Experimental results

Ti (P63/mmc, α (hcp), for H) by measurement -> diffusion prefactor D0 0.03 cm²/s
Ti (α, for N, 1173 to 1673 K) by measurement -> diffusion prefactor D0 0.055 cm²/s
Si (for B) by measurement -> diffusion prefactor D0 0.72 cm²/s
Fe (polycrystal, α, for Mo, 1023 to 1148 K) by measurement -> diffusion prefactor D0 7800 cm²/s
NaCl (for Rb, 872 to 1060 K) by measurement -> diffusion prefactor D0 205 cm²/s
Zn (for Cu, along c, 611 to 688 K) by measurement -> diffusion prefactor D0 2.2 cm²/s
KCl (for Cu) by measurement -> diffusion prefactor D0 55 cm²/s
Fe0.259Ni0.741 (for Fe, 1173 to 1473 K) by measurement -> diffusion prefactor D0 400 cm²/s